Reported measurements

[experimental] Sr2Ga2GeOS6 (tetragonal): unit cell = a = 9.393 Å, c = 6.175 Å
[experimental] Lu3Ni11Ge4 (P63/mmc, Sc3Ni11Si4 type): unit cell = a = 8.249 Å, c = 8.641 Å
[experimental] Ca10Mg2Al4(SiO4)5(Si2O7)2(OH)4 (P4/nnc, vesuvianite): unit cell = a = 15.66 Å, c = 11.85 Å
[experimental] FeSi2 (P4/mmm, α): unit cell = a = 2.694 Å
[experimental] Li2Ge2Sb2Te6 (cubic): unit cell = a = 6.054 Å
[experimental] TiCu2 (VAu2 type): unit cell = a = 4.38 Å
[experimental] WTe2 (orthorhombic, Pnm2_1 setting): unit cell = a = 6.282 Å, b = 3.496 Å, c = 14.07 Å
[experimental] Ag7TaS6 (powder, argyrodite-type, phase II (monoclinic), low-temperature phase, below about 280 K): unit cell = a = 7.45 Å, b = 7.4 Å, c = 10.54 Å
[experimental] GaK2Sb2: unit cell = a = 15.062 Å, b = 10.373 Å, c = 9.145 Å
[experimental] KFeGe3O8 (high sanidine, 298 K): unit cell = a = 8.891 Å, b = 13.703 Å, c = 7.542 Å
[experimental] CaZr0.85Ti2.15O7 (zirconolite): unit cell = a = 12.444 Å, b = 7.266 Å, c = 11.341 Å
[experimental] Pb(UO2)2(PO4)2(H2O)4 (przhevalskite): unit cell = a = 7.24 Å, c = 18.22 Å
[experimental] V3Pt (cubic): unit cell = a = 4.808 Å
[experimental] Na2Ca4(CO3)5 (P63mc, synthesized at 6 GPa): unit cell = a = 10.374 Å, c = 6.259 Å
[experimental] U(OH)2SO4 (orthorhombic): unit cell = a = 11.575 Å, b = 5.926 Å, c = 6.969 Å
[experimental] CeSb (Fm-3m, powder, NaCl structure): unit cell = a = 6.42 Å